{"formula": "Nb (for Mo, 1973 to 2298 K)", "source": "measured", "activation energy of diffusion [eV]": 3.63}